Reported measurements

- DyOs4P12 (Im-3, filled skutterudite): Curie temperature (experimental) 2 K
- CuFe2O4 (slowly cooled): Curie temperature (experimental) 743 K
- Zn0.94Mn0.06GeP2: Curie temperature (experimental) 312 K
- MnSb: Curie temperature (experimental) 590 K